Values from experiment

## Zr0.92Y0.16O2.08 (Fm-3m, fluorite, Hill average of single-crystal elastic constants, 298 K)
Measured results
shear modulus: 84.1 GPa

## NaCl (Fm-3m, halite)
Measured results
shear modulus: 14.9 GPa

## Al (Fm-3m, polycrystal, fcc, 298 K)
Measured results
shear modulus: 26.5 GPa

## Mg2SiO4 (polycrystal, forsterite)
Measured results
shear modulus: 81.1 GPa